| formula | activation energy of diffusion [kcal/mol], lab-measured |
|---|---|
| Cu (interdiffusion, dilute Ni limit, for Ni, 1038 to 1339 K) | 54.5 |